Measured properties

Cu2CdSnS4 (I-42m, stannite, direct, average or recommended value, 300 K) | experimental | band gap 1.2 eV
GaN (F-43m, zinc blende, direct, 300 K) | experimental | band gap 3.2 eV
PbS (bulk material) | experimental | band gap 0.4 eV
Bi2Te4Ge | experimental | band gap 0.2 eV
SiC (R3m, 15R, indirect, exciton energy gap, free-exciton binding energy not added, low temperature, optical absorption and luminescence) | experimental | band gap 3.0 eV
CdSe (hexagonal, point group 6mm, direct, 298 K) | experimental | band gap 1.7 eV
ZnS (F-43m, cubic) | experimental | band gap 3.8 eV
BN (P63/mmc, hexagonal, indirect) | experimental | band gap 6.0 eV